Values from experiment

NbSe3 (monoclinic) by measurement -> unit cell a = 10.006 Å, b = 3.478 Å, c = 15.626 Å
Nd(OH)3 (P63/m, Y(OH)3 type) by measurement -> unit cell a = 6.421 Å, c = 3.74 Å
RbDy(SO4)2(H2O)4 (powder) by measurement -> unit cell a = 6.469 Å, b = 18.84 Å, c = 8.65 Å
Pa (tetragonal) by measurement -> unit cell a = 3.92 Å, c = 3.23 Å